## HfCoSn0.15Sb0.85 (F-43m, 1.5e+21 carriers per cm³, half-Heusler, p-type, Sn-doped, nominal composition, 298 K)
Measured results
hole mobility: 5 cm²/(V s)

## PbTe (2e+18 carriers per cm³, p-type, Ag-doped, 3e16 cm-3 Ag, Hall, 77 K)
Measured results
hole mobility: 1000 cm²/(V s)

## CuGaS2 (4e+17 carriers per cm³, p-type, annealed under S or Se overpressure)
Measured results
hole mobility: 15 cm²/(V s)

## Hg0.7Cd0.3Te (film, 3.8e+15 carriers per cm³, p-type, Hg-annealed at 300 C, Hall, 77 K)
Measured results
hole mobility: 208 cm²/(V s)